Measured properties

compound, source, cohesive energy [kcal/mol]
"Ho (heat of sublimation at 25 C, 298 K)", experimental, 72.33
"Cr (Im-3m, bcc, sublimation enthalpy at 298 K, 298 K)", experimental, 89.37
"Tc (heat of atomization at 25 C, 298 K)", experimental, 155
"Y (heat of sublimation at 25 C, 298 K)", experimental, 102
"Pr (hcp, heat of sublimation)", experimental, 80
"Y (sublimation enthalpy at 25 C, 298 K)", experimental, 101.5
"Y (enthalpy of atomisation at 298 K, 298.15 K)", experimental, 100.7
RbI, experimental, 125
"Li (Im-3m, bcc)", experimental, 38
"Pb (heat of sublimation at room temperature, 298 K)", experimental, 47.5
"Np (heat of atomization at 298 K, 298 K)", experimental, 105
"Rh (heat of atomization, 300 K)", experimental, 133
"Be (enthalpy of formation of gaseous atoms, 298 K)", experimental, 77.9
"K (enthalpy of formation of gaseous atoms at 298 K, 298 K)", experimental, 21.5
"Xe (ccp, heat of atomization at 300 K or melting point, whichever lower)", experimental, 3.6
"In (heat of sublimation, approximate)", experimental, 52